compound	unit cell (measured)
Ag1.55Cu0.45S (cubic (II), 389 K)	a = 4.83 Å
Gd3Ge1.45Se7 (hexagonal)	a = 10.32 Å, c = 6.05 Å
Ca2MgAl2(SiO4)(Si2O7)(OH)2(H2O) (pumpellyite)	a = 8.81 Å, b = 5.94 Å, c = 19.14 Å
ZrC (fcc, arc-melted, 14.0 wt% C overall (excess carbon), <0.4 wt% O)	a = 4.7 Å
LaPO4 (monoclinic)	b = 7.06 Å, c = 6.49 Å
PuB (Fm-3m, NaCl type)	a = 4.92 Å
TlBiSe2 (R-3m, rhombohedral, hexagonal axes)	a = 4.24 Å, c = 22.33 Å
Zn2In2S5 (P63mc, IIa, 300 K)	a = 3.85 Å, c = 30.85 Å
AuCs (Pm-3m, CsCl type)	a = 4.26 Å
YBa2Cu3O7 (orthorhombic, fresh sample, oxygen content estimated from cell)	a = 3.82 Å, b = 3.89 Å, c = 11.68 Å
Na2Ca2(Al2Si3O10)3(H2O)8 (mesolite)	b = 6.55 Å, c = 18.48 Å
PbO (massicot, orthorhombic)	a = 5.48 Å, b = 4.74 Å, c = 5.88 Å
NiWO4 (monoclinic)	b = 5.66 Å, c = 4.93 Å
Tb3Ni7B2 (P63/mmc, 298 K)	a = 5.1 Å
K3Rh(NO2)6	a = 10.65 Å
Pb2Cu(CrO4)(PO4)(OH) (vauquelinite)	a = 13.68 Å, b = 5.83 Å, c = 9.53 Å
ScB2C2	a = 5.17 Å, b = 10.07 Å, c = 3.44 Å
Cu2CdSnSe4 (tetragonal)	a = 5.82 Å
GeSe0.95Te0.05 (orthorhombic, 673 K)	a = 4.38 Å, b = 3.89 Å, c = 10.93 Å
Na7.69Ag0.31Ge4Se10 (monoclinic)	a = 8.1 Å, b = 20.15 Å, c = 14.06 Å
BaMn9O16(OH)4 (psilomelane)	c = 2.86 Å
CdS (F-43m, zincblende)	a = 5.84 Å
Rb2O3 (I-43d, Pu2C3 type)	a = 9.32 Å
DyBi (Fm-3m, NaCl type)	a = 6.25 Å
ThS (Fm-3m, NaCl type, 298 K)	a = 5.69 Å
K2Mo15Se19 (R-3c)	a = 9.74 Å, c = 58.16 Å
SF4 (Fm-3m, cubic)	a = 6.76 Å
LiMnGaO4 (Fd-3m, spinel)	a = 8.23 Å
Cs4BiSbBr12 (tetragonal, distorted K2PtCl6 type, 294 K)	a = 7.7 Å, c = 11.03 Å
Li0.20Mn2.06O4 (Fd-3m, spinel, after electrochemical charge)	a = 8.1 Å
GdO0.72F1.56 (P4/nmm, tetragonal PbFCl type)	a = 3.98 Å, c = 5.53 Å
NH4VO3	b = 11.82 Å